Reported measurements

| formula | unit cell, measured |
|---|---|
| SiO2 (coesite) | a = 7.173 Å, b = 12.328 Å, c = 7.175 Å |
| Fe2SiO4 (olivine, Pbnm setting) | a = 4.819 Å, b = 10.479 Å, c = 6.087 Å |
| LiNi0.6Co0.2Mn0.2O2 (powder, LiNiO2 type, fired 560 C then 880 C) | a = 2.869 Å, c = 14.195 Å |
| Zr0.93Mg0.07O1.93 (powder, tetragonal, pseudo-cubic fluorite-type cell, nominal composition, calcined at 1250 C, 17% monoclinic also present) | a = 5.093 Å, c = 5.128 Å |
| Zn3(PO4)2(H2O)4 (hopeite) | a = 10.597 Å, b = 18.318 Å, c = 5.031 Å |
| Ba7.93Ga15.76Ge0.08Sn30.24 (I-43m, 2.8e+19 carriers per cm³, type-VIII clathrate, n-type, 300 K) | a = 11.596 Å |
| NaCdZn2F7 (Fd-3m, pyrochlore) | a = 10.31 Å |
| Co3Sn2S2 (rhombohedral) | a = 5.371 Å |
| KSb (monoclinic) | a = 7.18 Å, b = 6.97 Å, c = 13.4 Å |
| HfCl (R-3m, ZrCl type) | a = 3.377 Å, c = 26.65 Å |
| Ni0.4Mg0.6Fe2O4 (Fd-3m, ceramic, spinel, slowly cooled (annealed)) | a = 8.362 Å |
| Fe (ground state) | a = 2.86 Å |
| NiTe2 (P-3m1, CdI2 type) | a = 3.861 Å, c = 5.297 Å |
| Bi2Sr2Ca0.7Y0.3Cu2O8.30 (orthorhombic) | a = 5.41 Å, b = 5.425 Å, c = 30.619 Å |
| NH4Fe(SO4)2(H2O)12 (cubic phase I, 298 K) | a = 12.318 Å |
| LiNi0.5Mn1.5O4 (ordered spinel, fully lithiated, cation-ordered) | a = 8.17 Å |